Values from experiment

formula & method & superconducting temperature [K] \\
\hline
Sn (white tin) & experiment & 3.7 \\
La1.8Sr0.2Cu0.99Zn0.01O4 (onset, oxygen content 4-y) & experiment & 29 \\
HgBa2Ca3Cu4O10 (Hg-1234, approximate) & experiment & 130 \\
Ir0.69Y0.31 & experiment & 1.4 \\
La0.99Nd0.01 & experiment & 4.7 \\
NbO & experiment & 1.6 \\
GdBa2Cu3O7 (orthorhombic Y123 type, oxygen content 7-x) & experiment & 94 \\
In (bulk, at one atmosphere) & experiment & 3.4 \\
Be5Ir & experiment & 1.5 \\
La1.84Sr0.16CuO4 (body-centered tetragonal) & experiment & 40 \\
GdBa2Cu3O7 (film, zero resistance, c-axis oriented film on YSZ-buffered sapphire) & experiment & 92 \\
BiSr2CaCu2O7 (Bi-1212, highest reported, ideal formula) & experiment & 102 \\
Bi1.74Pb0.38Sr1.88CuO6 (underdoped) & experiment & 16 \\
Eu1.85Ce0.15CuO4 (I4/mmm, ceramic, T', sintered 1100 C, argon annealed 875 C) & experiment & 12 \\
Mo0.240Re0.204Ru0.299Pd0.117Pt0.140 (hcp) & experiment & 2.2 \\
V (bulk) & experiment & 5.3 \\